Measured properties

In the laboratory, BN shows a cohesive energy of 6.68 eV per atom.
In the laboratory, Na shows a cohesive energy of 1.1 eV per atom.
In the laboratory, Ca (heat of sublimation to atoms) shows a cohesive energy of 1.8 eV per atom.
According to lab measurements, Kr (fcc) has a cohesive energy of 0.11 eV per atom.